Task: give the experimental result for TiO2 (P42/mnm, rutile, along c, 80 K).
Answer: thermal conductivity 0.28 W/(cm K)

Q: What thermal conductivity has been measured for NbC (face-centred cubic)?
A: 0.14 W/(cm K).